Laboratory data

Si (with CrSi2) | experimental | Schottky barrier for electrons 0.57 eV
GaP (n-type, with Au, 300 K) | experimental | Schottky barrier for electrons 1.3 eV
CdTe (n-type; average where reported values spread, with Sb, 300 K) | experimental | Schottky barrier for electrons 0.76 eV
SiO2 (amorphous, film, SiO2 electron affinity taken as 0.9 eV, with WSi2) | experimental | Schottky barrier for electrons 3.9 eV